Laboratory data

[lab-measured] MnSO4: magnetic order = antiferromagnetic
[lab-measured] NdOs4Sb12 (filled skutterudite): magnetic order = ferromagnetic
[lab-measured] NiPS3 (zigzag type): magnetic order = antiferromagnetic
[lab-measured] La0.7Sr0.2Na0.1MnO3: magnetic order = ferromagnetic
[lab-measured] SmTi2Al20 (Fd-3m, CeCr2Al20 type): magnetic order = antiferromagnetic
[lab-measured] MnBi (low-temperature phase): magnetic order = ferromagnetic
[lab-measured] DyS (type II, zero field, deduced from magnetization): magnetic order = antiferromagnetic
[lab-measured] Gd2CuO4 (T' structure, order of Cu moments): magnetic order = antiferromagnetic
[lab-measured] DyVO4: magnetic order = antiferromagnetic
[lab-measured] MnGa2O4: magnetic order = antiferromagnetic
[lab-measured] Ca2Fe1.5Cr0.5O5 (Pnma, brownmillerite, G-type): magnetic order = antiferromagnetic
[lab-measured] Gd2Ru2O7 (Fd-3m, pyrochlore): magnetic order = antiferromagnetic